By experiment, one obtains for ZrO2 (ceramic, 5% porosity) a Young's modulus of 150 GPa.

Measurements on NbC yield a Young's modulus of 500 GPa.

Measurements on ZrC (cubic) yield a Young's modulus of 360 GPa.

By experiment, one obtains for MgO (Irtran 5, 298 K) a Young's modulus of 332 GPa.

Measurements on Zr (reactor grade, wrought, 298 K) yield a Young's modulus of 96.5 GPa.

Measurements on SiC (ceramic, 6H, 15R and 3C mixture, hot-pressed, mixed polytypes) yield a Young's modulus of 452 GPa.

Measurements on Ca0.75Fe4Sb12 (Im-3, polycrystal, filled skutterudite, 99% dense, hand milled and hot pressed, 298 K) yield a Young's modulus of 121 GPa.

Measurements on BaSnO3 (ceramic, cubic, about 95% dense, 298 K) yield a Young's modulus of 244 GPa.

By experiment, one obtains for PbZr0.52Ti0.48O3 (film, mixed (110) and (111) texture, about 700 nm film on Pt/Ti/SiO2/Si) a Young's modulus of 132.7 GPa.

Measurements on SiC (3C, whisker, uncertainty 10%, along [111]) yield a Young's modulus of 580 GPa.

By experiment, one obtains for Si3N4 (ceramic, engineering ceramic) a Young's modulus of 330 GPa.

By experiment, one obtains for TiSi a Young's modulus of 214.84 GPa.

By experiment, one obtains for Y (P63/mmc, hcp) a Young's modulus of 64.8 GPa.

Measurements on Mo2Ti2AlC3 (polycrystal, hot-pressed, 99% dense) yield a Young's modulus of 374.15 GPa.

By experiment, one obtains for Ni (probably elevated) a Young's modulus of 149 GPa.

By experiment, one obtains for YbAl3 (polycrystal, hot-pressed) a Young's modulus of 174 GPa.